- Au (Fm-3m, fcc): unit cell (measured) a = 4.07 Å
- RhBe (Pm-3m, CsCl type): unit cell (measured) a = 2.74 Å
- NH4Cl0.89Br0.11 (solid): unit cell (measured) a = 3.88 Å
- K3C60 (Fm-3m, powder, fcc): unit cell (measured) a = 14.25 Å
- CaAl3(PO4)(PO3OH)(OH)6 (crandallite): unit cell (measured) a = 7 Å, c = 16.19 Å
- BaDy2S4 (CaFe2O4 type): unit cell (measured) a = 12.09 Å, b = 14.5 Å, c = 4.04 Å
- Ca10(PO4)6CO3(H2O) (carbonate-apatite): unit cell (measured) a = 9.44 Å, c = 6.88 Å
- Ho2SiO5 (monoclinic, unique axis c setting): unit cell (measured) c = 6.77 Å